Fe2O3 (α, relative to Fe metal, for Fe, 293 K) by measurement -> isomer shift 0.36 mm/s
(Mg0.93Fe0.07)3Si2O5(OH)4 (chrysotile, against Fe metal; octahedral Fe3+, 32% of area, for Fe, 298 K) by measurement -> isomer shift 0.27 mm/s
Sn(SO4)2 (against BaSnO3 at room temperature, sample at liquid nitrogen temperature, for Sn) by measurement -> isomer shift 0.06 mm/s
Pt0.1Fe0.9 (99 keV transition, relative to Pt metal, for Pt, 4.2 K) by measurement -> isomer shift -1.52 mm/s
Fe0.875S (monoclinic pyrrhotite, relative to metallic iron; 227 kG site, 28% of Fe, for Fe, 298 K) by measurement -> isomer shift 0.66 mm/s
Fe15Mn15Cu70 (powder, fcc, relative to alpha-Fe at room temperature; paramagnetic doublet component; ball-milled 48 h, nanostructured, for Fe, 4.2 K) by measurement -> isomer shift 0.14 mm/s
EuSO4 (151Eu, Eu2+, against Eu2O3, for Eu, 4.2 K) by measurement -> isomer shift -14.64 mm/s
EuSe (151Eu, Eu2+, against Eu2O3, for Eu, 80 K) by measurement -> isomer shift -12.08 mm/s
YBa4Cu2.95Fe0.05O8.5 (1-4-3, vs bcc Fe at room temperature; doublet A; vacuum-annealed at 700 C, oxygen content nominal, for Fe, 298 K) by measurement -> isomer shift -0.16 mm/s
Bi0.475Dy0.025Pb0.5Fe0.75Nb0.25O3 (P4mm, ceramic, tetragonal perovskite, against pure iron at 300 K; subspectrum S1, for Fe, 77 K) by measurement -> isomer shift 0.542 mm/s
MgO (periclase, Fe3+ dopant in MgO, relative to Fe foil, for Fe) by measurement -> isomer shift 0.37 mm/s
Ba0.5Dy0.5CoO3 (orthorhombic, high-energy line, 57Co-doped sample as source, against 310 stainless steel, for Fe, 110 K) by measurement -> isomer shift 0.46 mm/s